Laboratory data

- SiC (self-diffusion, for C): activation energy of diffusion (lab-measured) 714 kJ/mol
- Zr (α, N composition range varies with temperature, for N, 1623 to 2023 K): activation energy of diffusion (lab-measured) 239 kJ/mol
- Cu (for Ge, 926 to 1288 K): activation energy of diffusion (lab-measured) 187 kJ/mol
- SiO2 (amorphous, molecular hydrogen diffusion in silica glass, for H2): activation energy of diffusion (lab-measured) 44 kJ/mol
- Th (polycrystal, α, for U, 963 to 1150 K): activation energy of diffusion (lab-measured) 332 kJ/mol
- Be (hexagonal, for Be, along c, 841 to 1321 K): activation energy of diffusion (lab-measured) 165 kJ/mol
- CeO1.8 (for O, 1123 to 1423 K): activation energy of diffusion (lab-measured) 15 kJ/mol
- TeF6 (bcc, molecular self-diffusion, for TeF6): activation energy of diffusion (lab-measured) 52 kJ/mol
- Sn (for Hg, 447 to 496 K): activation energy of diffusion (lab-measured) 106 kJ/mol
- Au (for Au): activation energy of diffusion (lab-measured) 164 kJ/mol
- Mo (for N, 1373 to 2273 K): activation energy of diffusion (lab-measured) 120 kJ/mol
- Cr (for Pt, 1354 to 1481 K): activation energy of diffusion (lab-measured) 279 kJ/mol